Measured properties

Experiments find that K1.6Mg0.6Al10.4O17 (β''-Al2O3) has a unit cell of a = 5.63 Å, c = 34.01 Å.

Experiment gives PbBi4Te7 (GeSb4Te7 type, trigonal, cell with tripled c axis) a unit cell of a = 4.44 Å.

Experiment gives PbTe (powder, smoothed fit to measured a(T), 80 K) a unit cell of a = 6.435 Å.

Experiments find that Tl2Ba2CuO6 (I4/mmm, tetragonal Tl-2201, as-grown, non-superconducting) has a unit cell of a = 3.858 Å, c = 23.206 Å.

Experiment gives Sr3(P3O9)2(H2O)7 a unit cell of a = 16.05 Å, b = 12.33 Å, c = 10.87 Å.

Experiments find that Sr4.9Pb5.1(PO4)6F2 (P63/m, apatite) has a unit cell of a = 9.857 Å, c = 7.335 Å.

Experiments find that Cu2HgSnSe4 (tetragonal) has a unit cell of a = 5.829 Å, c = 11.418 Å.

Experiment gives Ca10.25Y0.167(PO4)7 (powder, whitlockite type, 298 K) a unit cell of a = 10.418 Å, c = 37.384 Å.

Experiment gives LiNdP4O12 (monoclinic, pseudo-orthorhombic cell) a unit cell of a = 9.844 Å, b = 7.008 Å, c = 13.25 Å.

Experiments find that PtGe (orthorhombic) has a unit cell of a = 5.719 Å, b = 3.697 Å, c = 6.084 Å.

Experiment gives HfO2 (tetragonal) a unit cell of a = 5.14 Å.

Experiment gives Ti0.625Rh0.375 (Pm-3m, CsCl type) a unit cell of a = 3.12 Å.